Laboratory data

compound	unit cell (experimental)
K2Mo8O16 (monoclinic, unique axis c, gamma 90.14 deg)	a = 10.232 Å, b = 10.286 Å, c = 5.758 Å
Pa (α, tI2, 298 K)	a = 3.945 Å, c = 3.242 Å
YbNi4In (F-43m, MgCu4Sn type)	a = 6.975 Å
Nd3B2N4 (orthorhombic)	a = 3.515 Å